Reported measurements

Ti (heat of sublimation) was studied experimentally, and its cohesive energy equals 471.8 kJ/mol.
As measured, Be (atomisation enthalpy at 298 K, from standard state, 298 K) is found to have a cohesive energy of 324.3 kJ/mol.
As measured, Cd (standard enthalpy of atomisation) is found to have a cohesive energy of 111 kJ/mol.
Al (standard enthalpy of atomization, not 0 K) was studied experimentally, and its cohesive energy equals 326.4 kJ/mol.
As measured, FeO is found to have a cohesive energy of 932 kJ/mol.
As measured, Rh (fcc, standard enthalpy of atomization at 298 K, 298 K) is found to have a cohesive energy of 557.3 kJ/mol.
Zr was studied experimentally, and its cohesive energy equals 606 kJ/mol.
As measured, S (standard enthalpy of atomization) is found to have a cohesive energy of 277.2 kJ/mol.
Cr (enthalpy of atomisation at 298 K, 298 K) was studied experimentally, and its cohesive energy equals 397 kJ/mol.
As measured, Re (hexagonal, standard enthalpy of atomization at 298 K, 298 K) is found to have a cohesive energy of 775.7 kJ/mol.
As measured, Au (heat of sublimation) is found to have a cohesive energy of 385 kJ/mol.
CaF2 (enthalpy of atomization at 25 C, 298 K) was studied experimentally, and its cohesive energy equals 1548 kJ/mol.
Po (standard atomization enthalpy) was studied experimentally, and its cohesive energy equals 144 kJ/mol.
Zn (heat of sublimation) was studied experimentally, and its cohesive energy equals 130.4 kJ/mol.
C (standard enthalpy of atomization) was studied experimentally, and its cohesive energy equals 717 kJ/mol.
Zr (atomisation enthalpy at 298 K from standard-state element, 298 K) was studied experimentally, and its cohesive energy equals 610 kJ/mol.
As measured, Sm (atomisation enthalpy) is found to have a cohesive energy of 206.7 kJ/mol.
Pt (extrapolated to the melting point) was studied experimentally, and its cohesive energy equals 531 kJ/mol.
As measured, Lu (standard enthalpy of atomization, 298 K) is found to have a cohesive energy of 427.6 kJ/mol.
As measured, S (atomisation enthalpy at 25 C, 298 K) is found to have a cohesive energy of 277.2 kJ/mol.
TiC was studied experimentally, and its cohesive energy equals 1370 kJ/mol.
As measured, Cr (standard enthalpy of atomisation) is found to have a cohesive energy of 398 kJ/mol.
As measured, Cs (Im-3m, bcc, standard enthalpy of atomization at 298 K, 298 K) is found to have a cohesive energy of 76 kJ/mol.
As measured, Cd (atomisation enthalpy at 25 C, 298 K) is found to have a cohesive energy of 111.8 kJ/mol.
As measured, Rb (atomisation enthalpy) is found to have a cohesive energy of 86 kJ/mol.
As measured, V (enthalpy of atomization) is found to have a cohesive energy of 514.2 kJ/mol.
As measured, Ag (0 K) is found to have a cohesive energy of 285.96 kJ/mol.
Os (standard enthalpy of atomisation, 298 K) was studied experimentally, and its cohesive energy equals 787 kJ/mol.
Y (standard enthalpy of atomisation) was studied experimentally, and its cohesive energy equals 424.7 kJ/mol.
Li (enthalpy of atomisation at 298 K, 298 K) was studied experimentally, and its cohesive energy equals 159.3 kJ/mol.
Be (298 K) was studied experimentally, and its cohesive energy equals 313.8 kJ/mol.
As measured, Ra (0 K) is found to have a cohesive energy of 160 kJ/mol.